Laboratory data

formula & method & linear thermal expansion coefficient [10⁻⁶/K] \\
\hline
Si3N4 (ceramic, dense ceramic, 313 to 1273 K) & experiment & 3.3 \\
TaC (293 to 2650 K) & experiment & 8.2 \\